Reported measurements

NaHS (298 K) was studied experimentally, and its formation enthalpy equals -237.23 kJ/mol.
As measured, SnBr4 (298 K) is found to have a formation enthalpy of -405.9 kJ/mol.
As measured, KBrO3 is found to have a formation enthalpy of -361.5 kJ/mol.
As measured, Ta2O5 is found to have a formation enthalpy of -2027 kJ/mol.
SeO3 (298 K) was studied experimentally, and its formation enthalpy equals -172.91 kJ/mol.
SmF2 (Fm-3m, CaF2 type, 298 K) was studied experimentally, and its formation enthalpy equals -1180 kJ/mol.
As measured, OsCl4 (298 K) is found to have a formation enthalpy of -255 kJ/mol.
As measured, BiOCl (298 K) is found to have a formation enthalpy of -369.35 kJ/mol.
As measured, Sb2S3 (298 K) is found to have a formation enthalpy of -157.7 kJ/mol.
As measured, NbC (face-centred cubic, 298 K) is found to have a formation enthalpy of -140.7 kJ/mol.
SnCl2 was studied experimentally, and its formation enthalpy equals -344 kJ/mol.
As measured, TiO (298 K) is found to have a formation enthalpy of -520 kJ/mol.
NaH (Fm-3m, rock salt, 298 K) was studied experimentally, and its formation enthalpy equals -57 kJ/mol.
Mg2SiO4 (forsterite, 298 K) was studied experimentally, and its formation enthalpy equals -2175.7 kJ/mol.
As measured, GdC2 (298 K) is found to have a formation enthalpy of -101.2 kJ/mol.
ThO2 (Fm-3m, thorianite, 298.15 K) was studied experimentally, and its formation enthalpy equals -1226.8 kJ/mol.
As measured, FeSi (298 K) is found to have a formation enthalpy of -80.4 kJ/mol.
FeSi (298 K) was studied experimentally, and its formation enthalpy equals -78.9 kJ/mol.
(UO2)3(PO4)2 (298 K) was studied experimentally, and its formation enthalpy equals -5491.3 kJ/mol.
KHF2 (298 K) was studied experimentally, and its formation enthalpy equals -928.4 kJ/mol.
RbO2 (tetragonal, 298 K) was studied experimentally, and its formation enthalpy equals -263 kJ/mol.
As measured, WOF4 (298 K) is found to have a formation enthalpy of -1407 kJ/mol.
Mg3N2 (298 K) was studied experimentally, and its formation enthalpy equals -460 kJ/mol.
CdF2 (Fm-3m, C1 (fluorite), 298.15 K) was studied experimentally, and its formation enthalpy equals -700.4 kJ/mol.